Reported measurements

By experiment, one obtains for Tl2Sb6As4S16 (Pna21, pierrotite, X-ray density) a density of 4.8 g/cm³. By experiment, one obtains for Mg6Al2(OH)16CO3(H2O)4 (manasseite, specific gravity of mineral) a density of 2 g/cm³. By experiment, one obtains for ZnGeP2 (I-42d, chalcopyrite, 298 K) a density of 4.2 g/cm³. Measurements on SrO2 (tetragonal) yield a density of 4.7 g/cm³. By experiment, one obtains for Na2ZrSi3O9(H2O)2 (catapleite) a density of 2.8 g/cm³. Measurements on Ca(Cr0.5Mo0.5)O3 (perovskite-type) yield a density of 4.7 g/cm³. By experiment, one obtains for K0.5Na0.5NbO3 (ceramic, hot-pressed, dense ceramic) a density of 4.5 g/cm³. By experiment, one obtains for Na9Sb(Ge2Te6)2 (monoclinic, X-ray density) a density of 4.4 g/cm³. Measurements on Na2Fe(CN)5NO(H2O)2 (orthorhombic) yield a density of 1.7 g/cm³. Measurements on Sb2Se3 (Pnma) yield a density of 5.8 g/cm³. Measurements on SiC0.33O1.33 (amorphous, polymer-derived, pyrolysed at 1200 C, under 1 wt% free carbon) yield a density of 2.3 g/cm³. By experiment, one obtains for Mg2SiO4 (β-spinel) a density of 3.5 g/cm³. By experiment, one obtains for VS4 (patronite) a density of 2.8 g/cm³. By experiment, one obtains for Be3Al2(SiO3)6 (beryl, morganite variety) a density of 2.8 g/cm³. By experiment, one obtains for Pd3Pb2Se2 (calculated from X-ray cell) a density of 10 g/cm³. By experiment, one obtains for Si3N4 (ceramic, hot pressed, 298 K) a density of 3.2 g/cm³. Measurements on HgTe (cubic, 290 K) yield a density of 8.1 g/cm³. Measurements on MoO2 (283 K) yield a density of 6.4 g/cm³. By experiment, one obtains for Sb2S3 (stibnite) a density of 4.6 g/cm³. By experiment, one obtains for K4GeSe4 (cubic, calculated from X-ray cell, 203 K) a density of 3.2 g/cm³. Measurements on CaS (cubic, 298 K) yield a density of 2.6 g/cm³. Measurements on Ca(ClO2)2 (cubic, 298 K) yield a density of 2.7 g/cm³. Measurements on C (film, approximate, ion-beam deposited from 150 eV C-, 298 K) yield a density of 3.2 g/cm³. By experiment, one obtains for Cu(NH3)4SO4(H2O) (orthorhombic) a density of 1.8 g/cm³.